Laboratory data

As measured, Ti4P3 (cubic) is found to have a unit cell of a = 7.43 Å.
As measured, Th2Se3 (Sb2S3 type (D5_8)) is found to have a unit cell of a = 11.32 Å, b = 11.55 Å, c = 4.26 Å.
As measured, MnBi (P63/mmc, NiAs type, 300 K) is found to have a unit cell of a = 4.287 Å, c = 6.126 Å.
NH4FeBP2O8(OH) (monoclinic) was studied experimentally, and its unit cell equals c = 9.689 Å.
SrThO3 (perovskite type, pseudocubic cell) was studied experimentally, and its unit cell equals a = 8.84 Å.
As measured, TbO2 (Fm-3m, CaF2 type (C1)) is found to have a unit cell of a = 5.21 Å.
BaVF5 (P4, BaFeF5 type) was studied experimentally, and its unit cell equals a = 14.97 Å, c = 15.06 Å.
As measured, LaNi4B (P6/mmm, 298 K) is found to have a unit cell of a = 5.122 Å, c = 6.99 Å.
As measured, LiH (Fm-3m, rock-salt, 6LiH isotopic composition, 83 K) is found to have a unit cell of a = 4.067 Å.
As measured, Mg12Pr (β, tetragonal, precipitate in aged Mg-Pr alloy) is found to have a unit cell of a = 10.34 Å, c = 5.98 Å.
As measured, Sm4O4Se3 (powder, orthorhombic) is found to have a unit cell of a = 8.36 Å, b = 12.62 Å, c = 3.93 Å.
As measured, Cs(SeCN)3 is found to have a unit cell of a = 7.969 Å, b = 21.156 Å, c = 5.593 Å.
BaUO3 (perovskite, pseudo-cubic cell) was studied experimentally, and its unit cell equals a = 4.387 Å.
Cu0.2Zn0.8Al2O4 (Fd-3m, powder, spinel) was studied experimentally, and its unit cell equals a = 8.085 Å.
Fe4N (perovskite type) was studied experimentally, and its unit cell equals a = 3.795 Å.
Na1.2V3O8 was studied experimentally, and its unit cell equals a = 7.332 Å, b = 3.607 Å, c = 12.139 Å.
MnFe(SiO3)2 (pyroxmangite, triclinic) was studied experimentally, and its unit cell equals a = 7.56 Å, b = 17.45 Å, c = 6.67 Å.
Ca2Al2SiO7 (P-421m, gehlenite) was studied experimentally, and its unit cell equals a = 7.69 Å, c = 5.1 Å.
Fe0.25Ni0.25Pt0.5 (P4/mmm, L1_0) was studied experimentally, and its unit cell equals a = 3.837 Å, c = 3.656 Å.
La2Mg3(NO3)12(H2O)24 (R-3, hexagonal cell) was studied experimentally, and its unit cell equals a = 10.989 Å, c = 34.63 Å.
As measured, Lu0.275Rh0.725 (Fd-3m, C15, non-stoichiometric Laves phase) is found to have a unit cell of a = 7.355 Å.
As measured, Na3MgCl(CO3)2 (Fd-3, northupite) is found to have a unit cell of a = 14.16 Å.
Os2Si3 (orthorhombic Ru2Ge3 type) was studied experimentally, and its unit cell equals c = 5.579 Å.
As measured, Mg2Si2O6 (protoenstatite, high-temperature phase) is found to have a unit cell of a = 9.252 Å, b = 8.74 Å, c = 5.316 Å.
Dy14(C2)2O2I24 (triclinic cell, 293 K) was studied experimentally, and its unit cell equals a = 9.73 Å, b = 10.33 Å, c = 16.77 Å.
SrTiO3 (film, perovskite) was studied experimentally, and its unit cell equals a = 3.92 Å.
HCl (α, deuterated, DCl, 92.4 K) was studied experimentally, and its unit cell equals a = 5.082 Å, b = 5.41 Å, c = 5.826 Å.
K2CsHo(PO4)2 (monoclinically distorted glaserite type) was studied experimentally, and its unit cell equals a = 9.803 Å, b = 5.66 Å, c = 8.096 Å.
KCaAl3Si3O12(H2O)5 (willhendersonite, triclinic cell, Mayen sample) was studied experimentally, and its unit cell equals a = 9.21 Å.
As measured, Zr0.0108U0.9892Be13 is found to have a unit cell of a = 10.253 Å.
As measured, HgAl2Te4 (I-4, defect chalcopyrite, structure assignment uncertain, 298 K) is found to have a unit cell of a = 6.004 Å, c = 12.11 Å.
Al2O3 (δ, tetragonal) was studied experimentally, and its unit cell equals a = 7.97 Å, c = 23.5 Å.